Reported measurements

Q: What Vickers hardness has been measured for B4C (amorphous, film, sputtered at 450 C)?
A: 4800 kgf/mm².

Task: give the experimental result for Os (P63/mmc, hcp, 1473 K).
Answer: Vickers hardness 140 kgf/mm²